Reported measurements

Measurements on NbB (δ, orthorhombic) yield a unit cell of a = 3.297 Å, b = 8.723 Å, c = 3.166 Å.
By experiment, one obtains for P4S10 (triclinic, cell setting with alpha 92.4, beta 101.2, gamma 110.5 deg) a unit cell of a = 9.07 Å, b = 9.18 Å, c = 9.19 Å.
Measurements on GeS (orthorhombic) yield a unit cell of c = 3.64 Å.
Measurements on Nb3Cl8 (hexagonal cell) yield a unit cell of a = 6.74 Å, c = 12.27 Å.
By experiment, one obtains for Ca2Sb (I4mm) a unit cell of a = 4.69 Å, c = 16.39 Å.
Measurements on Dy yield a unit cell of a = 3.592 Å, c = 5.655 Å.
Measurements on NaK3Sn3Se8 (tetragonal) yield a unit cell of a = 8.121 Å, c = 13.672 Å.
Measurements on Mn0.6Mg0.8Al1.6O4 (Fd-3m, cubic spinel) yield a unit cell of a = 8.16 Å.